## CrB2 (P6/mmm, AlB2 type, for B-B)
Experimental results
bond length: 1.714 Å

## Pr (to 6 neighbours in adjacent layers, for Pr-Pr, 298 K)
Experimental results
bond length: 3.639 Å

## V3O5 (P2/c, low-temperature monoclinic, V(22)-O(22), two bonds, for V-O, 298 K)
Experimental results
bond length: 1.9954 Å

## K2PtCl6 (for Pt-Cl)
Experimental results
bond length: 2.33 Å

## SiO2 (cristobalite, mean over coordination polyhedron, for Si-O)
Experimental results
bond length: 1.609 Å

## MnS (F-43m, sphalerite (B3), for Mn-S)
Experimental results
bond length: 2.431 Å

## La (Im-3m, γ, high-temperature phase, above 1134 K, for La-La)
Experimental results
bond length: 3.686 Å

## XeF2 (tetragonal, for Xe-F)
Experimental results
bond length: 2 Å

## Sc2Si2O7 (mean Si-O distance in the silicate tetrahedra, for Si-O)
Experimental results
bond length: 1.621 Å

## NaBr (for Na-Br)
Experimental results
bond length: 2.982 Å

## NaN3 (C2/m, α, mean of 6 neighbours, for Na-N)
Experimental results
bond length: 2.51 Å

## LiSbF6 (for Sb-F)
Experimental results
bond length: 1.876 Å

## Na2Cu(CO3)2(H2O)3 (P21/c, coordinated oxygen, for C-O)
Experimental results
bond length: 1.3 Å

## Au (amorphous, film, possibly impurity stabilized, for Au-Au)
Experimental results
bond length: 2.89 Å

## HoFeO3 (Pnma, shortest of three Fe-O distances, for Fe-O)
Experimental results
bond length: 1.998 Å

## ReNCl4 (for Re-Cl)
Experimental results
bond length: 2.27 Å

## LiTbF4 (scheelite, for Li-F)
Experimental results
bond length: 1.915 Å

## ErOCl (P4/nmm, PbFCl type, for Er-O)
Experimental results
bond length: 2.239 Å

## Cr2O3 (R-3c, eskolaite, shorter of two distances, for Cr-O)
Experimental results
bond length: 1.97 Å

## (NH4)3H(SO4)2 (letovicite, mean of three S-O bonds, excluding S-OH; H disordered over two positions, for S-O)
Experimental results
bond length: 1.459 Å

## BaTiO3 (tetragonal perovskite, shortest four of twelve, for Ba-O, 298 K)
Experimental results
bond length: 2.8 Å

## As (metallic, for As-As)
Experimental results
bond length: 2.51 Å

## Nb (Im-3m, bcc, for Nb-Nb, 298 K)
Experimental results
bond length: 2.86 Å

## EuFBr (P4/nmm, matlockite type (PbFCl), for Eu-F)
Experimental results
bond length: 2.522 Å

## Mn (A6, tetragonal, for Mn-Mn)
Experimental results
bond length: 2.582 Å

## MgAl3BSiO9 (Pnma, grandidierite, mean over BO3 triangle, for B-O, 298 K)
Experimental results
bond length: 1.3656 Å

## Gd2BrC (P63/mmc, for Gd-C)
Experimental results
bond length: 2.51 Å

## Nd0.5Sr0.5MnO3 (charge-ordered phase, long bond, for Mn-O, along [-110], 10 K)
Experimental results
bond length: 2.02 Å

## FeGe2 (crystalline, Ge and Fe edges, for Fe-Ge, 77 K)
Experimental results
bond length: 2.55 Å

## LiAsO3 (C2/c, shortest Li-O distance, for Li-O)
Experimental results
bond length: 1.93 Å

## MgF2 (mean metal-anion distance, for Mg-F)
Experimental results
bond length: 1.992 Å

## Ca2GeO4 (Pnma, γ (olivine type), mean of Ca(1) octahedron, for Ca-O, 973 K)
Experimental results
bond length: 2.376 Å